[lab-measured] Sb2Te3 (film, PVD film, total, 298 K): thermal conductivity = 3.5 W/(m K)
[lab-measured] CaO (ceramic, 873 K): thermal conductivity = 8.4 W/(m K)
[lab-measured] NdB6 (ceramic, lattice part, total minus Wiedemann-Franz electronic part, hot-pressed, 298 K): thermal conductivity = 14 W/(m K)
[lab-measured] ZrO2 (film, effective value, 40 um film on fused SiO2, includes interface resistance, Biot number at least 1 assumed, 298 K): thermal conductivity = 0.21 W/(m K)
[lab-measured] Al70Ni15Co15 (decagonal quasicrystal, along c, 298 K): thermal conductivity = 15 W/(m K)
[lab-measured] NaCl (255 K): thermal conductivity = 7 W/(m K)
[lab-measured] W2C (hexagonal): thermal conductivity = 30 W/(m K)
[lab-measured] SiO2 (amorphous, 298 to 573 K): thermal conductivity = 2 W/(m K)
[lab-measured] Sn (123 K): thermal conductivity = 79 W/(m K)
[lab-measured] Au (500 K): thermal conductivity = 309 W/(m K)
[lab-measured] SiC (ceramic, 1773 K): thermal conductivity = 14 W/(m K)
[lab-measured] Sb2Te3 (tetradymite, 298 K): thermal conductivity = 2.4 W/(m K)
[lab-measured] Si3N4 (ceramic, pressureless sintered, 293 K): thermal conductivity = 30 W/(m K)
[lab-measured] Sb: thermal conductivity = 24 W/(m K)
[lab-measured] Pd (573 K): thermal conductivity = 79 W/(m K)
[lab-measured] CuO (300 K): thermal conductivity = 18 W/(m K)
[lab-measured] MgO (typical value, 1473.2 K): thermal conductivity = 6.6 W/(m K)
[lab-measured] Tb3Ga5O12 (garnet, 300 K): thermal conductivity = 4.5 W/(m K)
[lab-measured] UN (fcc): thermal conductivity = 16 W/(m K)
[lab-measured] Al2O3 (ceramic, α, 99.5% alumina, commercial sintered ceramic, 1273 K): thermal conductivity = 6 W/(m K)
[lab-measured] C (graphite, pyrolytic, along c, 298 K): thermal conductivity = 2.5 W/(m K)
[lab-measured] Cu: thermal conductivity = 390 W/(m K)
[lab-measured] Al (600 K): thermal conductivity = 230 W/(m K)
[lab-measured] V (373 K): thermal conductivity = 32 W/(m K)